Q: What melting point has been measured for Fe (triple point temperature)?
A: 1535 °C.

Q: What melting point has been measured for Sm (Im-3m, bcc)?
A: 1074 °C.

Task: give the experimental result for MnO.
Answer: melting point 1810 °C

Q: What melting point has been measured for Ba2Hg (incongruent)?
A: 434 °C.

Q: What melting point has been measured for Rh2Si?
A: 1650 °C.

Task: give the experimental result for YAlO3 (perovskite, Ce-doped, congruency disputed).
Answer: melting point 1917 °C

Q: What melting point has been measured for Zr0.95Y0.05O1.975?
A: 2730 °C.

Task: give the experimental result for ZnSe (maximum melting point).
Answer: melting point 1529 °C

Task: give the experimental result for SO3 (β, monoclinic).
Answer: melting point 32.5 °C

Q: What melting point has been measured for KICl2?
A: 60 °C.

Q: What melting point has been measured for TbCl3(H2O)6?
A: 153 °C.

Task: give the experimental result for PCl4PCl4F2 (ionic, PCl4+ PCl4F2-).
Answer: melting point 177 °C

Q: What melting point has been measured for RbBr?
A: 682 °C.

Task: give the experimental result for Ag2Te (β (hessite)).
Answer: melting point 960 °C

Q: What melting point has been measured for Al2O3 (R-3c, corundum, average value)?
A: 2050 °C.

Task: give the experimental result for Co3B (orthorhombic).
Answer: melting point 1110 °C